Values from experiment

## Ni (99.98% pure)
Experimental results
melting point: 1725 K

## HBO2 (α, orthorhombic)
Experimental results
melting point: 449.15 K